[measured] Ca (Fm-3m, α (A1), 273 to 373 K): linear thermal expansion coefficient = 22 10⁻⁶/K
[measured] AlPO4 (low cristobalite, orthorhombic, mean below transition to cubic phase, along c): linear thermal expansion coefficient = 44.5 10⁻⁶/K
[measured] LiNbO3 (in the basal plane, 100 K): linear thermal expansion coefficient = 1.9 10⁻⁶/K
[measured] Sn (α (grey tin)): linear thermal expansion coefficient = 5.3 10⁻⁶/K
[measured] CaTh(PO4)2 (brabantite, monoclinic, along c, 298 to 1173 K): linear thermal expansion coefficient = 10.9 10⁻⁶/K
[measured] TiC (film, CVD coating on cemented carbide): linear thermal expansion coefficient = 7.6 10⁻⁶/K
[measured] SiC (298 K): linear thermal expansion coefficient = 2.43 10⁻⁶/K
[measured] SiC (ceramic, sintered, then hot isostatically pressed, 293 to 1273 K): linear thermal expansion coefficient = 4.9 10⁻⁶/K
[measured] Mo (83 to 273 K): linear thermal expansion coefficient = 4.158 10⁻⁶/K
[measured] Ni71Al21Fe8 (293 to 1273 K): linear thermal expansion coefficient = 17.7 10⁻⁶/K
[measured] LaCr0.8Co0.2O3 (ceramic): linear thermal expansion coefficient = 14.6 10⁻⁶/K
[measured] BaBiB11O19 (polycrystal, crystallised glass, 615 C 24 h, 293 to 573 K): linear thermal expansion coefficient = 4.98 10⁻⁶/K
[measured] Mo2B5 (Mo2B5 type): linear thermal expansion coefficient = 8.6 10⁻⁶/K
[measured] Ca12Al14O33 (cubic, 273 to 1073 K): linear thermal expansion coefficient = 7.6 10⁻⁶/K
[measured] Cr0.495V0.505 (well-annealed alloy, 50 wt% Cr, provisional values, 1000 K): linear thermal expansion coefficient = 11.2 10⁻⁶/K
[measured] CaCO3 (Pnma, aragonite, along normal to plane of optic axes, 313 K): linear thermal expansion coefficient = 10.16 10⁻⁶/K
[measured] SrTiO3 (mean up to 1000 C): linear thermal expansion coefficient = 11.1 10⁻⁶/K
[measured] AlP (F-43m, zincblende, 300 K): linear thermal expansion coefficient = 4.2 10⁻⁶/K
[measured] Ca2SiO4 (β, 298 to 773 K): linear thermal expansion coefficient = 13.25 10⁻⁶/K
[measured] Ta8ZrC9 (293 to 2273 K): linear thermal expansion coefficient = 8.1 10⁻⁶/K
[measured] RbAlSi2O6 (leucite type, 1073 to 1473 K): linear thermal expansion coefficient = -6 10⁻⁶/K
[measured] Sn (273 to 373 K): linear thermal expansion coefficient = 23.5 10⁻⁶/K
[measured] Al6Si2O13 (ceramic, mullite, pressed and sintered, 294 to 373 K): linear thermal expansion coefficient = 5.04 10⁻⁶/K
[measured] Ti (β, 1173 K): linear thermal expansion coefficient = 11.5 10⁻⁶/K
[measured] GaSb (300 K): linear thermal expansion coefficient = 6.7 10⁻⁶/K
[measured] SiO2 (amorphous, vitreous silica, 300 K): linear thermal expansion coefficient = 0.42 10⁻⁶/K
[measured] Pt0.9Ir0.1 (273.15 to 373.15 K): linear thermal expansion coefficient = 9 10⁻⁶/K
[measured] Nb (Im-3m, bcc, 99.92% pure, 291 to 673 K): linear thermal expansion coefficient = 7.39 10⁻⁶/K
[measured] LaCrO3 (ceramic, 298 to 773 K): linear thermal expansion coefficient = 7.6 10⁻⁶/K
[measured] InN (in the basal plane, 300 K): linear thermal expansion coefficient = 3.9 10⁻⁶/K
[measured] Ir (Fm-3m, fcc, 293 to 373 K): linear thermal expansion coefficient = 6.63 10⁻⁶/K
[measured] PrB6 (true coefficient, from linear fit in T over 273-973 K, 473 K): linear thermal expansion coefficient = 7.33 10⁻⁶/K